Experimental results

compound	Curie-Weiss temperature (experimental) [K]
EuSO4	-4
Na3UF7	-290
Nd5Fe2B6 (fit including temperature-independent term)	56
TmAg2In (Fm-3m, L2_1 (Heusler))	-5
LaFeO3 (very approximate, Curie-Weiss law poorly obeyed)	-2000
CrBr3	50
CeIrSi3 (I4mm, BaNiSn3 type)	-142
Tb3Ni7B2 (P63/mmc)	5
Au0.966Co0.034	-87
GdAu3 (Pmmn, polycrystal, TiCu3 type, Curie-Weiss fit 200-300 K)	18
NdRu4As12 (filled skutterudite, Curie-Weiss fit below 10 K)	2.3
CrBr2(NH3)2	-23
Ce (β, polycrystal or average)	-41
MnCr2O4 (spinel)	-270
(Ti0.995V0.005)2O3	-1.2
Co0.52Ga0.48 (slow-cooled)	-60
CsCuCl3 (fit above 418 K Jahn-Teller transition, corrected for Van Vleck paramagnetism, along c)	33
UCd11	-23
CrCl2 (fit above 225 K)	-116
NiCl2(H2O)6	-10
CeAl	4
Na2TbO3 (R-3m, α-NaFeO2 type)	-62
UAl4 (UAl4 type, approximate)	-450
GdRh2Si2	-2.5